Laboratory data

| compound | birefringence, experimental |
|---|---|
| Al2SiO5 (at 589 nm, kyanite) | 0.015 |
| CaCO3 (R-3c, at 400 nm, calcite) | 0.184 |
| Rb2Fe(SO4)2(H2O)6 (at 589 nm, monoclinic Tutton's salt) | 0.0162 |
| Ca3(PO4)2 (α) | 0.003 |
| BeAl2O4 (at 589 nm, chrysoberyl) | 0.009 |
| (NH4)2Cu(SO4)2(H2O)6 (at 589 nm, monoclinic Tutton's salt) | 0.0144 |
| Be3Al2Si6O18 (at 589 nm, beryl, red gem) | 0.008 |
| BaTiO3 | 0.07 |
| KAlSiO4 (at 589 nm, kaliophilite) | 0.005 |
| Al2Si2O5(OH)4 (halloysite) | 0.002 |
| CaMgSi2O6 (C2/c, diopside) | 0.025 |
| ZrO2 (at 589 nm, baddeleyite) | 0.07 |
| SiO2 (at 200 nm, quartz) | 0.013 |
| Ca5(SiO4)2(CO3) (at 589 nm, spurrite) | 0.04 |
| TiO2 (I41/amd, at 589 nm, anatase, maximum birefringence) | 0.061 |
| ZrSiO4 (I41/amd, at 589 nm, zircon) | 0.055 |
| ZnCO3 (R-3c, at 589 nm, smithsonite) | 0.23 |
| MnSiO3 (at 589 nm, rhodonite) | 0.013 |
| SnO2 (P42/mnm, at 578 nm, cassiterite, 289 K) | 0.0973 |
| Al2O3 (R-3c, corundum) | 0.01 |
| SiO2 (at 632.8 nm, quartz) | 0.00906 |
| LiAlSi4O10 (at 589 nm, petalite) | 0.014 |
| Mg(OH)2 (at 589 nm, brucite) | 0.019 |
| Ni3(AsO4)2(H2O)8 (at 589 nm, annabergite) | 0.065 |
| NaNO3 (at 589 nm, nitratite, uniaxial negative) | 0.251 |
| LiTaO3 (R3c, stoichiometric, negative sign) | 0.002 |
| CaCO3 (at 589 nm) | 0.172 |
| CaMg(CO3)2 (R-3, dolomite) | 0.18 |
| Ca2Al(AlSi3O10)(OH)2 (at 589 nm, prehnite) | 0.03 |
| PbSO4 (at 589 nm, anglesite, natural gem crystal) | 0.017 |
| Ba3(ZnB5O10)PO4 (at 1064 nm) | 0.033 |
| CaAl2Si6O16(H2O)4 (yugawaralite) | 0.012 |